{"formula": "Ho2O3 (body-centered cubic)", "source": "lab-measured", "Néel temperature [K]": 1.8}
{"formula": "KMnF3", "source": "lab-measured", "Néel temperature [K]": 88.06}
{"formula": "Cu2OCl2 (Fddd, melanothallite, approximate value)", "source": "lab-measured", "Néel temperature [K]": 70}
{"formula": "HoNiSi2 (Cmcm, CeNiSi2 type)", "source": "lab-measured", "Néel temperature [K]": 10}